Measured properties

Ag0.808In0.143Cd0.049 (300 K) by measurement -> density 10.17 g/cm³
Os (hexagonal, 293 K) by measurement -> density 22.48 g/cm³
Al2TiO5 (298 K) by measurement -> density 3.73 g/cm³
SiO2 (quartz, prasiolite (heat-treated green quartz)) by measurement -> density 2.65 g/cm³